Researchers measured Pb22Sb26S61 (launayite) and found that its unit cell is a = 42.61 Å, b = 8.04 Å, c = 32.3 Å.
When (N2H5)2(N2H6)2P6O18 (triclinic cell) is measured, the unit cell is a = 8.175 Å, b = 7.926 Å, c = 8.457 Å.
When MnSn2 (I4/mcm, C16) is measured, the unit cell is a = 6.659 Å, c = 5.447 Å.
Researchers measured Ca6Al12Si18O60(H2O)33 (powder, cowlesite, orthorhombic cell, natural samples with minor K and Mg) and found that its unit cell is a = 23.3 Å, b = 30.6 Å, c = 25 Å.
When Sn4Pb4FeSb2S15 (incaite, pseudo-hexagonal layer of misfit structure) is measured, the unit cell is b = 3.66 Å, c = 69.85 Å.
When Ba2In2O5 (brownmillerite) is measured, the unit cell is a = 6.111 Å, b = 16.816 Å, c = 5.992 Å.
Researchers measured Sm3S4 (I-43d, Th3P4 type) and found that its unit cell is a = 8.543 Å.
Researchers measured NiO (R-3m, low-temperature rhombohedral) and found that its unit cell is a = 2.954 Å, c = 7.236 Å.
When Y0.5Eu0.5SrBaCu3O6.94 (polycrystal, orthorhombic perovskite, argon-heated then oxygen-annealed) is measured, the unit cell is a = 3.8 Å, b = 3.86 Å, c = 11.59 Å.
Researchers measured CaFeAlSiO6 (esseneite, 298 K) and found that its unit cell is a = 9.79 Å, b = 8.82 Å, c = 5.37 Å.
Researchers measured PbF2 (Fm-3m, β, fluorite, 298 K) and found that its unit cell is a = 5.93 Å.
When Nd7O6(BO3)(PO4)2 (monoclinic) is measured, the unit cell is c = 12.375 Å.
Researchers measured Tl2H2P2O7 and found that its unit cell is a = 17.896 Å, b = 7.094 Å, c = 14.698 Å.
Researchers measured Nb2N (β, hexagonal, N-rich boundary) and found that its unit cell is a = 3.056 Å, c = 4.996 Å.
Researchers measured Li0.12Na0.88Ta0.25Nb0.75O3 (R3c, ceramic, rhombohedral R3c, hyper-hardened (rapidly quenched), minor phase beside Pbnm) and found that its unit cell is a = 5.488 Å, c = 13.747 Å.
Researchers measured Pb2(UO2)3(PO4)2(OH)4(H2O)5 (dumontite) and found that its unit cell is a = 8.16 Å, b = 16.73 Å, c = 7.02 Å.
When RhSc (Pm-3m, CsCl type) is measured, the unit cell is a = 3.206 Å.
When (BaTiO3)0.9(AlNbO4)0.1 (ceramic, cubic perovskite, 298 K) is measured, the unit cell is a = 4.019 Å.
Researchers measured CsZnBP2O8 (triclinic) and found that its unit cell is a = 7.506 Å, b = 7.914 Å, c = 8.038 Å.
When (Lu0.48Y0.52)2SiO5 (Ce-doped, 298 K) is measured, the unit cell is a = 14.336 Å, b = 6.673 Å, c = 10.335 Å.
Researchers measured AlAs (cubic) and found that its unit cell is a = 5.63 Å.
Researchers measured Cu10ZnGe2Fe4S16 (renierite, tetragonal) and found that its unit cell is a = 10.622 Å, c = 10.551 Å.
When HgBi2S4 (grumiplucite) is measured, the unit cell is b = 4.053 Å.
When Ag2ZnSnS4 (tetragonal) is measured, the unit cell is a = 5.814 Å.
When Sr(Sr0.5U0.5)O3 (orthorhombic) is measured, the unit cell is a = 6.22 Å, b = 8.65 Å, c = 6.01 Å.
Researchers measured Mg3SiO4F2 (norbergite, Pbnm setting) and found that its unit cell is a = 4.707 Å, b = 10.265 Å, c = 8.724 Å.
When Cs4P4O12(H2O)4 (P41) is measured, the unit cell is a = 9.466 Å, c = 21.933 Å.
When Al0.55Ga0.45Sb (single phase, zone cast ingot) is measured, the unit cell is a = 6.12 Å.
When KOH (rock-salt type (radical centres), high-temperature phase, above 248 C) is measured, the unit cell is a = 5.78 Å.
When Na2.55U1.45F8.35 (Fm-3m, α, disordered fluorite type) is measured, the unit cell is a = 5.578 Å.
When ScBr3 (R-3, BiI3 type) is measured, the unit cell is a = 6.656 Å, c = 18.803 Å.
Researchers measured GaMo4S8 (F-43m) and found that its unit cell is a = 9.73 Å.